[measured] CdS (P63mc, wurtzite): density = 4.8 g/cm³
[measured] SnO2: density = 7 g/cm³
[measured] P3N3Br6 (cyclic trimer): density = 3.2 g/cm³
[measured] Te (at STP): density = 6.2 g/cm³
[measured] ZnS (F-43m, sphalerite, calculated from cell): density = 4.1 g/cm³
[measured] Nb6Cl14: density = 3.8 g/cm³
[measured] LuVO4 (I41/amd, zircon type): density = 6.2 g/cm³
[measured] K4Fe(CN)6(H2O)3 (I41/a, tetragonal): density = 1.9 g/cm³
[measured] GdCl3(H2O)6: density = 2.5 g/cm³
[measured] PbCl2: density = 5.8 g/cm³
[measured] Pb7S2Br10 (hexagonal, directly measured density): density = 6.8 g/cm³
[measured] Na4MgV10O28(H2O)24 (huemulite): density = 2.4 g/cm³
[measured] NH4F (P63mc, wurtzite (B4)): density = 1 g/cm³
[measured] H2O2 (solid, 267 K): density = 1.6 g/cm³
[measured] PbS (galena, specific gravity of mineral, rounded): density = 7.6 g/cm³
[measured] FeTiO3 (R-3, ilmenite): density = 4.8 g/cm³